Reported measurements

When Cs3Sb2I9 (film) is measured, the optical gap is 2.0 eV.